The band gap is 2.83 eV for SrZnSnS4 and 0 eV for SrPt2Bi2.